In the laboratory, ZnO (P63mc, wurtzite, A1, strain-free) shows a zone-centre TO phonon of 379 cm⁻¹.